Measured properties

Al2O3 (average value) by measurement -> Young's modulus 361 GPa
Ca by measurement -> Young's modulus 23 GPa
MoSi2 (ceramic, 1533 K) by measurement -> Young's modulus 280 GPa
BN (ceramic, hexagonal, hot-pressed, 97% BN, perpendicular to molding pressure, 573 K) by measurement -> Young's modulus 24 GPa
C (polycrystal, diamond, 300 um thick CVD, preferentially <110> textured, some large voids in sample) by measurement -> Young's modulus 1200 GPa
C (Fd-3m, diamond, typical value) by measurement -> Young's modulus 1050 GPa
Al2SiO4F2 (topaz, along 45 deg between b and c) by measurement -> Young's modulus 262 GPa
Ca (Fm-3m, α (Cu type, fcc), 348 K) by measurement -> Young's modulus 20 GPa
C (monolayer, graphene, approximate value, freestanding monolayer, in the basal plane, 298 K) by measurement -> Young's modulus 1000 GPa
Pt (293 K) by measurement -> Young's modulus 168 GPa
BaB6 (Pm-3m, CaB6 type) by measurement -> Young's modulus 385 GPa
TiB2 (ceramic) by measurement -> Young's modulus 534 GPa
Mo by measurement -> Young's modulus 303 GPa
Ir (1073 K) by measurement -> Young's modulus 456 GPa
ZrO2 (ceramic, fully dense) by measurement -> Young's modulus 220 GPa
Be (fiber) by measurement -> Young's modulus 303 GPa
CdSe (P63mc) by measurement -> Young's modulus 42 GPa
Al2O3 (ceramic, 99.5% Al2O3) by measurement -> Young's modulus 390 GPa
Mo (polycrystal, powder metallurgy, static, 298 K) by measurement -> Young's modulus 316 GPa
Zn (polycrystal, textured sheet rolled to 0.65 mm, along transverse direction) by measurement -> Young's modulus 99 GPa
S (amorphous, glassy, 273 K) by measurement -> Young's modulus 5.8 GPa
Si3N4 (ceramic, hot-pressed, 298 K) by measurement -> Young's modulus 303 GPa
Ti3SiC2 (P63/mmc) by measurement -> Young's modulus 339 GPa
AlN (P63mc, film, wurtzite) by measurement -> Young's modulus 295 GPa